Experimental results

## AgF2 (orthorhombic)
Experimental results
density: 5.942 g/cm³

## NaClO3 (cubic, 298 K)
Experimental results
density: 2.482 g/cm³

## Pa (α, body-centred tetragonal, 298 K)
Experimental results
density: 15.37 g/cm³

## Fe0.51Ni0.49 (nominal 50% Ni by weight)
Experimental results
density: 8.25 g/cm³